## Mg3Al2Si3O12 (pyrope, 298.15 K)
Experimental results
standard entropy: 266 J/(mol K)

## Cu0.6Tl4.4Te3 (298 K)
Experimental results
standard entropy: 444 J/(mol K)

## InTe (tetragonal, 298 K)
Experimental results
standard entropy: 105.7 J/(mol K)

## NiCO3 (298 K)
Experimental results
standard entropy: 91.63 J/(mol K)